Reported measurements

Task: give the experimental result for Mn (3s, for Mn).
Answer: core-level binding energy 82.4 eV

Q: What core-level binding energy has been measured for V2O5 (2p3/2, for V)?
A: 517 eV.

Q: What core-level binding energy has been measured for Sc (3p1/2, for Sc)?
A: 28.3 eV.

Q: What core-level binding energy has been measured for Ag2Se (3d5/2, for Ag)?
A: 367.9 eV.

Q: What core-level binding energy has been measured for Zr(OH)4 (Zr 3d5/2, for Zr)?
A: 183.6 eV.

Q: What core-level binding energy has been measured for CdS (film, 3d3/2, chemical bath film annealed in air, for Cd)?
A: 411.9 eV.

Q: What core-level binding energy has been measured for Ti2O3 (film, Ti 2p3/2, minor component of native passive layer on Ti6Al4V film, for Ti)?
A: 456.5 eV.

Q: What core-level binding energy has been measured for SiC (ceramic, C 1s, C-Si component, referenced to Si 2p3/2 at 100.8 eV, for C)?
A: 283 eV.

Q: What core-level binding energy has been measured for C3N4 (graphitic, N 1s, C=N-C nitrogen, adventitious C 1s at 284.8 eV, for N)?
A: 398.6 eV.

Q: What core-level binding energy has been measured for Mo (3p1/2, for Mo)?
A: 411.6 eV.

Q: What core-level binding energy has been measured for WO3 (powder, monoclinic, O 1s, lattice oxygen, for O)?
A: 530.2 eV.

Q: What core-level binding energy has been measured for Au (4p3/2, for Au)?
A: 546.3 eV.

Q: What core-level binding energy has been measured for Pr (3d5/2, for Pr)?
A: 931.89 eV.

Task: give the experimental result for Mo0.95Re0.05S2 (3d5/2, Mo adjacent to a Re atom, for Mo).
Answer: core-level binding energy 229.1 eV

Task: give the experimental result for Fe3O4 (magnetite, Fe 2p3/2, for Fe).
Answer: core-level binding energy 710.8 eV

Q: What core-level binding energy has been measured for W (5p3/2, for W)?
A: 37 eV.

Q: What core-level binding energy has been measured for AlF1.4(OH)1.6(H2O)1 (powder, pyrochlore, F 1s, charge reference C 1s 285 eV, for F)?
A: 686.5 eV.

Task: give the experimental result for Au (4f7/2, for Au).
Answer: core-level binding energy 83.93 eV

Q: What core-level binding energy has been measured for Au (4f7/2, relative to Fermi level, for Au)?
A: 84.07 eV.

Task: give the experimental result for Sn (3s, for Sn).
Answer: core-level binding energy 884 eV

Task: give the experimental result for TiO2 (film, 2p1/2, Ti4+ component, C 1s at 285.0 eV, substoichiometric film, for Ti).
Answer: core-level binding energy 464.1 eV

Q: What core-level binding energy has been measured for YFe2H (2p3/2, relative to Fermi level, for Fe)?
A: 707.2 eV.

Q: What core-level binding energy has been measured for LiMn2O4 (Fd-3m, powder, cubic spinel, Mn 2p3/2, Mn4+ component from peak fitting, for Mn)?
A: 642.66 eV.

Q: What core-level binding energy has been measured for Al4(OH)8Si4O10 (kaolinite, Si 2p3/2, for Si)?
A: 103 eV.